CeRu2Al10 (Cmcm, YbFe2Al10 type) | experimental | Néel temperature 27.3 K
RbMnF3 | experimental | Néel temperature 83 K
Y0.25Er0.75 | experimental | Néel temperature 70.6 K
MnTe (hexagonal layer magnetic ion lattice) | experimental | Néel temperature 307 K
Mn3Ge | experimental | Néel temperature 350 K
YBa2Cu3O6.25 (plane Cu2 ordering) | experimental | Néel temperature 290 K
GdFeO3 (Pnma, ordering of Gd sublattice) | experimental | Néel temperature 2.6 K
U(Pt0.99Pd0.01)3 (large-moment antiferromagnetic phase, annealed) | experimental | Néel temperature 1.8 K
NdTi2Al20 (Fd-3m, CeCr2Al20 type) | experimental | Néel temperature 1.4 K
Fe0.5Ni0.27Mn0.23 (fcc) | experimental | Néel temperature 160 K
CePdSi3 (I4mm, BaNiSn3 type, highest of two magnetic transitions) | experimental | Néel temperature 5.2 K
TbCoO3 (Pnma, GdFeO3 type, canted antiferromagnetic order of Tb moments) | experimental | Néel temperature 3.3 K